Values from experiment

Researchers measured ZnO and found that its transverse speed of sound is 2.72 km/s.

Researchers measured AlN (P63mc, wurtzite, polarised along [001], derived from elastic constants, along [100]) and found that its transverse speed of sound is 6.22 km/s.

When RbCdF3 (Pm-3m, perovskite (cubic), Hill average from single-crystal constants, 298 K) is measured, the transverse speed of sound is 2.274 km/s.

When InAs (long-wavelength limit, along [100]) is measured, the transverse speed of sound is 2.67 km/s.